Reported measurements

formula & method & diffusion coefficient [cm²/s] \\
\hline
Sn (I41/amd, β, for Ag, along a, 423 K) & experiment & 5.6e-11 \\
Si (for Co, 1073 K) & experiment & 8e-06 \\
U0.05Zr0.95 (polycrystal, for Zr, 1273 K) & experiment & 3.2e-09 \\
AgBr (0-0.1 mol% dopant, for Cu, 473 K) & experiment & 3.3e-07 \\
Mg0.4Ni1.6SiO4 (olivine, Ni-Mg interdiffusion, for Ni, along c, 1623 K) & experiment & 1.4e-11 \\